Measured properties

As measured, MgSO4(H2O)7 is found to have a melting point of 49 °C.
LuAlO3 (Ce-doped) was studied experimentally, and its melting point equals 1960 °C.
As measured, LiBH4 (P63mc, hexagonal, approximate, with slow hydrogen release) is found to have a melting point of 280 °C.
Cs2SnI2Cl2 was studied experimentally, and its melting point equals 333 °C.
As measured, Y3Sc2Ga3O12 (Ia-3d, garnet, lightly Cr,Nd-doped) is found to have a melting point of 1850 °C.
Ga4Pu (incongruent) was studied experimentally, and its melting point equals 450 °C.
As measured, Hf (bcc) is found to have a melting point of 2230 °C.
KSr2I5 (4% Eu-doped) was studied experimentally, and its melting point equals 470 °C.
As measured, ZrC (cubic) is found to have a melting point of 3540 °C.
Be was studied experimentally, and its melting point equals 1289 °C.
GaGd (incongruent) was studied experimentally, and its melting point equals 1195 °C.
As measured, RuSi is found to have a melting point of 1800 °C.